- NaClO4 (I, to phase II, 323 K): transition pressure (experimental) 2.1869 GPa
- Eu (P63/mmc, powder, hcp, to distorted hcp structure): transition pressure (experimental) 33 GPa
- FeF2 (P42/mnm, rutile, to CaF2 type, coordination 6 to 8): transition pressure (experimental) 4.5 GPa
- Sb2O3 (Fd-3m, cubic Sb4O6, first-order transition, Ne medium): transition pressure (experimental) 25 GPa